Laboratory data

formula, source, Vickers or Knoop hardness [GPa]
"ZrSi2 (Cmcm, C49, ZrSi2 type)", measured, 10